The band gap in SnTe amounts to around 0.18 eV. Take the band gap of CdTl2SnSe4 to be 1.39 eV.